In the laboratory, Mn2ZnO4 shows a density of 5.2 g/cm³. In the laboratory, AlPO4 (specific gravity) shows a density of 2.56 g/cm³. In the laboratory, CuLaPbS3 (orthorhombic, calculated from lattice parameters) shows a density of 6.341 g/cm³. According to lab measurements, Sr10(PO4)5.5(BO4)0.5(BO2) (trigonal, calculated from X-ray cell) has a density of 4.043 g/cm³. According to lab measurements, Na3Au(S2O3)2(H2O)2 (298 K) has a density of 3.09 g/cm³. According to lab measurements, P4S7 (monoclinic, 298 K) has a density of 2.19 g/cm³. In the laboratory, V (bcc) shows a density of 6.11 g/cm³. In the laboratory, ZnSiP2 (I-42d, chalcopyrite) shows a density of 3.39 g/cm³. According to lab measurements, KAuCl4 has a density of 3.75 g/cm³. In the laboratory, CsBiSiS4 (monoclinic, from X-ray cell, 153 K) shows a density of 4.225 g/cm³. In the laboratory, NaMgF3 (neighborite) shows a density of 3.03 g/cm³. In the laboratory, Pu (Im-3m, epsilon, bcc, high-temperature phase, value listed for 25 C, 1945 value, 298 K) shows a density of 16.4 g/cm³. According to lab measurements, Na0.6Ca0.4Al1.4Si2.6O8 (andesine) has a density of 2.68 g/cm³. In the laboratory, Ca2MgSi2O7 (åkermanite (tetragonal, melilite group)) shows a density of 2.94 g/cm³. According to lab measurements, FeS2 (pyrite) has a density of 4.95 g/cm³. According to lab measurements, MgHPO4(H2O)7 (C2/c, phosphorroesslerite, artificial crystal) has a density of 1.728 g/cm³. According to lab measurements, YN has a density of 5.887 g/cm³. According to lab measurements, Ba6Ca6Mg(CO3)13 (benstonite) has a density of 3.596 g/cm³. In the laboratory, CaTiO3 (perovskite, orthorhombic) shows a density of 4.0439 g/cm³. In the laboratory, ThSiO4 (I41/amd, thorite) shows a density of 6.696 g/cm³. In the laboratory, Y (hexagonal, 300 K) shows a density of 4.47 g/cm³. According to lab measurements, Ca3(SiO3OH)2(H2O)2 (Cc, afwillite, X-ray density) has a density of 2.646 g/cm³. According to lab measurements, TiO2 (Pnma, TiO2-R (ramsdellite)) has a density of 3.87 g/cm³. According to lab measurements, Ni (specific gravity at 60/60 F) has a density of 8.9 g/cm³.